Reported measurements

[measured] CsLiBr2 (incongruent): melting point = 300 °C
[measured] TiNi3: melting point = 1378 °C
[measured] EuCl2: melting point = 854 °C
[measured] Re7B3 (incongruent, approximate): melting point = 2000 °C
[measured] Cu2O (Pn-3m): melting point = 1230 °C
[measured] MoB2 (AlB2 type, incongruent, peritectic): melting point = 2350 °C
[measured] CoSi: melting point = 1460 °C
[measured] FeCl3: melting point = 307.5 °C
[measured] SiCl3CN: melting point = -46.2 °C
[measured] Tl: melting point = 302 °C
[measured] Si2F6: melting point = -18.9 °C
[measured] GaSb: melting point = 720 °C
[measured] ClF3 (solid): melting point = -76 °C
[measured] La2S3 (I-43d, Th3P4 type): melting point = 1915 °C
[measured] SiO2 (α-quartz, approximate): melting point = 1550 °C
[measured] NiCl2: melting point = 1001 °C
[measured] B9H15: melting point = 2.7 °C
[measured] ThCl4: melting point = 765 °C
[measured] TiC: melting point = 3197 °C
[measured] CoCl2 (in HCl gas stream): melting point = 724 °C
[measured] PbMoO4 (tetragonal): melting point = 1065 °C
[measured] Pb3O4 (decomposes to PbO above 600 C): melting point = 830 °C
[measured] Sm4GaS5 (incongruent): melting point = 1090 °C
[measured] NaI (Tl-activated): melting point = 651 °C
[measured] Ca3Al2O6 (cubic, incongruent): melting point = 1542 °C
[measured] Na3WO4F (incongruent): melting point = 693 °C
[measured] Sn2SbS2I3 (orthorhombic, congruent): melting point = 400 °C
[measured] CrCl3(H2O)6 (triclinic/monoclinic): melting point = 95 °C
[measured] CaSi2: melting point = 1020 °C
[measured] Mn3Si: melting point = 1120 °C
[measured] ZrTe3: melting point = 630 °C
[measured] As (under pressure, sublimes at normal pressure): melting point = 814 °C